Laboratory data

- NiMn3O7(H2O)3 (ernienickelite, calculated from X-ray cell): density (experimental) 3.83 g/cm³
- BaSiF6 (rhombohedral): density (experimental) 4.29 g/cm³
- Pb5(VO4)3Cl (vanadinite, specific gravity, 285 K): density (experimental) 6.707 g/cm³
- Er2(SO4)3(H2O)8: density (experimental) 3.217 g/cm³
- Al (specific gravity of solid metal): density (experimental) 2.7 g/cm³
- Cs2CrO4 (orthorhombic): density (experimental) 4.237 g/cm³
- Ag (listed as specific gravity): density (experimental) 10.5 g/cm³
- CdTe (approximate, rounded value): density (experimental) 5.8 g/cm³
- Cs2MgGe3Se8 (orthorhombic, calculated from X-ray cell): density (experimental) 4.368 g/cm³
- Pb3Mn(AsO3)2(AsO2OH) (Pc, trigonite): density (experimental) 6.34 g/cm³
- Mg(OH)2 (brucite, specific gravity): density (experimental) 2.4 g/cm³
- Mn3Al2(SiO4)3 (Ia-3d, spessartite garnet): density (experimental) 4.2 g/cm³
- Na2Ce(SO4)3(H2O)3 (298 K): density (experimental) 3.065 g/cm³
- BaTiO3 (tetragonal, calculated from crystal structure): density (experimental) 6.02 g/cm³
- NaBr(H2O)2 (monoclinic): density (experimental) 2.166 g/cm³
- AlLi (Fd-3m, δ, cubic): density (experimental) 1.725 g/cm³